Values from experiment

| composition | Young's modulus [GPa], lab-measured |
|---|---|
| Si3N4 (ceramic, hot-pressed, typical value) | 310 |
| Pb | 15.8 |
| Mg (293 K) | 43.1 |
| Si (Fd-3m, (100) face, diamond, (100) orientation) | 160 |
| Zn (polycrystal, hexagonal) | 98.4 |
| Ag (along [100]) | 43.1 |
| Cu (CDA 101 copper) | 117 |
| Mo (bcc) | 329.8 |
| Ag (wrought) | 75.8 |
| Al2O3 (ceramic, sintered, density 3.94 g/cm3) | 350 |
| Ca (Fm-3m, fcc) | 24.1 |
| MoSi2 (ceramic, porosity 0-5%, 294 K) | 345 |